Reported measurements

By experiment, one obtains for Mg0.5Mn0.5Fe2O4 a unit cell of a = 8.46 Å.
By experiment, one obtains for ZnCrMnO4 (tetragonal spinel, pseudocubic spinel cell, 298 K) a unit cell of a = 8.25 Å, c = 8.62 Å.
By experiment, one obtains for Pb3O4 a unit cell of a = 8.819 Å, b = 8.807 Å, c = 6.564 Å.
Measurements on ZnPtF6 (R-3, powder, LiSbF6 type) yield a unit cell of a = 4.98 Å, c = 13.83 Å.
Measurements on SiO2 (high tridymite, hexagonal, 473 K) yield a unit cell of a = 5.06 Å, c = 8.25 Å.
Measurements on Ni2PSn (T5, Ni2PSn type) yield a unit cell of a = 12.761 Å.
Measurements on PdSb2 (Pa-3, pyrite) yield a unit cell of a = 6.459 Å.
Measurements on PbTe (Fm-3m, film, NaCl type, on PbTe(100), grown under laser and lamp irradiation) yield a unit cell of a = 6.461 Å.
Measurements on Mg0.9357Li0.0607Zn0.0036 (P63/mmc, polycrystal, hcp, nominal composition converted from wt%) yield a unit cell of a = 3.201 Å.
By experiment, one obtains for Ti3O5 (high-temperature monoclinic, somewhat above 120 C) a unit cell of a = 9.82 Å, b = 3.78 Å, c = 9.97 Å.
By experiment, one obtains for PbSnO3 (powder, distorted perovskite, monoclinic, monoclinic perovskite subcell, synthesised at high pressure) a unit cell of a = 4.076 Å, b = 4.043 Å, c = 4.076 Å.
By experiment, one obtains for Nb0.8Sn0.2 (Pm-3n, A15) a unit cell of a = 5.287 Å.